Values from experiment

Measurements on Ni49.4Mn26.2Ga20.7Cu3.7 (polycrystal, 7M martensite, monoclinic, as-prepared microwire, 298 K) yield a unit cell of a = 4.25 Å, b = 5.52 Å, c = 42.22 Å.